Experiment gives BeF2 a melting point of 554 °C. Experiment gives RbBr a melting point of 688 °C. Experiments find that Ti has a melting point of 1685 °C. Experiment gives Cr3C2 a melting point of 1870 °C. Experiments find that Mg3Bi2 (β) has a melting point of 823 °C. Experiment gives TiMn3 (incongruent) a melting point of 1250 °C. Experiments find that PtGe has a melting point of 1075 °C. Experiment gives BeI2 a melting point of 480 °C. Experiment gives Fe2B (I4/mcm, CuAl2 type, incongruent) a melting point of 1407 °C. Experiment gives Ca3P2 a melting point of 1320 °C. Experiments find that Cs2ZrF6 (incongruent) has a melting point of 630 °C. Experiments find that Pt0.68Rh0.32 (composition converted from 20 wt% Rh) has a melting point of 1900 °C. Experiment gives Se (hexagonal (metallic)) a melting point of 217 °C. Experiments find that CsThF5 has a melting point of 839 °C. Experiments find that Na2SO4(H2O)10 (incongruent, to anhydrous Na2SO4 and solution) has a melting point of 32.38 °C. Experiment gives Cu3AsS4 (enargite) a melting point of 655 °C.